{"formula": "ZrC0.957 (Fm-3m, NaCl type, 296 K)", "source": "lab-measured", "unit cell": "a = 4.683 Å"}
{"formula": "ZrP (β, hexagonal)", "source": "lab-measured", "unit cell": "a = 3.684 Å, c = 12.554 Å"}
{"formula": "KZnF3 (perovskite)", "source": "lab-measured", "unit cell": "a = 4.055 Å"}
{"formula": "BaMnO3 (P63/mmc, hexagonal)", "source": "lab-measured", "unit cell": "a = 5.694 Å, c = 4.806 Å"}
{"formula": "Mg0.6Mn1.4SiS4 (orthorhombic)", "source": "lab-measured", "unit cell": "a = 12.676 Å, b = 7.43 Å, c = 5.927 Å"}
{"formula": "AlN (film, cubic (c-AlN), strained film on MgO(100), 150 mJ, grown at 700 C)", "source": "lab-measured", "unit cell": "a = 3.989 Å"}
{"formula": "YSr2Cu2.7Fe0.3O7 (powder, tetragonal 1-2-3, oxygen content not determined, nominal O7)", "source": "lab-measured", "unit cell": "a = 3.812 Å, c = 11.419 Å"}
{"formula": "Mn(NH3)6(SO3F)2 (Fm-3m, K2PtCl6 type)", "source": "lab-measured", "unit cell": "a = 11.59 Å"}